Gd₃Ga₅O₁₂
Bandgap: 5.7 eV

V₃Ga
Bandgap: 0 eV